compound, source, linear thermal expansion coefficient [10⁻⁶/K]
"BN (ceramic, hexagonal, mean up to 200 C)", measured, 3.8
"Os (along a, 600 K)", measured, 4.9
"Al2O3 (R-3c, α, mean up to 1000 C)", measured, 9.7
Cr (100 K), measured, 2.3
"Mg2SiO4 (ceramic, forsterite, insulator ceramic, not fully dense, 298 to 573 K)", measured, 10
"NaCl (rock salt, 298 K)", measured, 40.5
"Cr7C3 (P31c, hexagonal)", measured, 10.6
"SiO2 (α-cristobalite, mean, one third of volumetric expansion, 293 to 473 K)", measured, 20
"ZnO (P63mc, wurtzite, high temperature, along a)", measured, 8.25
"Lu2(WO4)3 (orthorhombic, along b, 293 to 1073 K)", measured, -2.2
"Al2O3 (ceramic, 99.5% dense, 298 K)", measured, 5
"Pt (99.99+% pure, 300 K)", measured, 8.9
"GaNMn3 (polycrystal, antiperovskite, average grain size about 1 um, across broadened magnetic transition, 221 to 324 K)", measured, -30.1
"Al0.9955Zr0.0045 (polycrystal, rapidly quenched foil, 1.5 wt% Zr, 573 K)", measured, 23.71
"Pt (mean linear coefficient, 273 to 373 K)", measured, 9
"Pd (polycrystal, 273 to 373 K)", measured, 11.6